The band-gap energy is 2.96 eV for Li2Co(WO4)2 and 1.7 eV for SnWO4 (α).